Measured properties

formula & method & formation enthalpy [kJ/mol] \\
\hline
Ca5(IO6)2 (298 K) & experiment & -3828 \\
FeS (298 K) & experiment & -96.2 \\
BeO (P63mc, bromellite, 298.15 K) & experiment & -608.35 \\
SiC (P63mc, 4H) & experiment & -66.6 \\
Be(OH)2 (298 K) & experiment & -905.8 \\
CaO2 (I4/mmm, C11, 298.15 K) & experiment & -652.7 \\
FeS (α, NiAs type, 298 K) & experiment & -95.4 \\
TlCl (Pm-3m, CsCl type (B2), 298 K) & experiment & -204.2 \\
AuCl (298 K) & experiment & -35 \\
C (diamond, 298 K) & experiment & 1.879 \\
CaSO3(H2O)2 (298 K) & experiment & -1752.7 \\
PbBr2 & experiment & -278.7 \\